Ag (Fm-3m, fcc (A1), 273 to 373 K) was studied experimentally, and its linear thermal expansion coefficient equals 19.7 10⁻⁶/K.
As measured, Ti3AlC2 (average over a and c axes) is found to have a linear thermal expansion coefficient of 9.2 10⁻⁶/K.
As measured, KH2AsO4 (along c, 293 K) is found to have a linear thermal expansion coefficient of 48.5 10⁻⁶/K.
SrZr4P6O24 (NaZr2P3O12 (NZP) type, along a) was studied experimentally, and its linear thermal expansion coefficient equals 3.6 10⁻⁶/K.